Experimental results

| composition | unit cell, experimental |
|---|---|
| SiC (P63mc, wurtzite, listed c/a implies six-layer (6H) cell) | a = 3.08 Å |
| CaCu3Ti4O12 (experimental value in parentheses beside LDA result) | a = 7.384 Å |
| RhB1.1 (P63/mmc, NiAs type, approximate composition) | a = 3.309 Å, c = 4.224 Å |
| SnI4 (Pa-3, D1_1 (SnI4 type)) | a = 12.23 Å |
| Co3Ga0.5As1.5 (hexagonal, quenched from 800 C) | a = 3.818 Å, c = 5.095 Å |
| AuSn4 (PtSn4 type, oC20) | a = 6.502 Å, b = 6.543 Å, c = 11.705 Å |
| C60 (fcc fullerite, polymerized, quenched from 9.5 GPa, 620 K) | a = 13.3 Å |
| CrSi2 (P6222, hexagonal CrSi2 type) | a = 4.424 Å |
| Ta2O5 (β-orthorhombic (low-temperature)) | a = 6.2 Å |
| Al6Si2O13 (mullite) | a = 7.57 Å, b = 7.68 Å, c = 2.88 Å |
| Nd2O3 (P-3m1, La2O3 type) | a = 3.832 Å, c = 6.003 Å |
| HfSiTe | a = 3.67 Å, c = 9.73 Å |
| Ca2Al2.9Fe0.1Si3O12(OH) (zoisite, natural, 298 K) | a = 16.212 Å, b = 5.555 Å, c = 10.034 Å |
| Y2Ni7 (R-3m, Gd2Co7 type) | a = 4.947 Å, c = 36.26 Å |
| Na4Cu3(B2P4O15(OH)2)(HPO4)2 (monoclinic) | a = 17.477 Å, b = 5.101 Å, c = 22.437 Å |
| PtO2 (orthorhombic) | a = 4.533 Å, b = 4.488 Å, c = 3.138 Å |
| FeO(OH) (akaganeite (beta)) | a = 10.6 Å, b = 3.03 Å, c = 10.5 Å |
| Pb7Bi4Se13 (monoclinic, 298 K) | a = 13.991 Å, b = 4.262 Å, c = 23.432 Å |
| Gd(Fe0.50Al0.50)12 (I4/mmm, ThMn12 type) | a = 8.64 Å, c = 5 Å |
| CsCoF3 (P63/mmc, 6H) | a = 6.09 Å, c = 14.67 Å |
| Ho3FeB7 (Y3FeB7 type, 298 K) | b = 15.5 Å |
| RuSr1.5Ca0.5PbCu2O8 (polycrystal, 1212 type, tetragonal, oxygen-deficient (8-delta), annealed at 920 C, >5% SrRuO3 impurity) | a = 3.92 Å, c = 11.81 Å |
| U6Ni (I4/mcm, U6Mn type) | a = 10.37 Å, c = 5.21 Å |
| Na1.2Eu3.4Ge3S9Cl2 (hexagonal) | a = 9.539 Å, c = 11.718 Å |
| TeO2 (tetragonal) | a = 4.8 Å |
| Gd2Pb(SiSe4)2 (trigonal) | a = 9.232 Å, c = 27.329 Å |
| Mn2VAl (Fm-3m, L21) | a = 5.875 Å |
| ZnIn2S4 (polytype I) | c = 12.34 Å |
| Ti3B4 (Ta3B4 type) | c = 3.041 Å |
| NiAs2 (orthorhombic, polymorph with a = 4.790 A) | c = 3.537 Å |
| (NH4)2HgNi(NO2)6 (J2_1 or related cubic structure) | a = 10.48 Å |
| Pb3In6.67S13 (monoclinic) | c = 3.869 Å |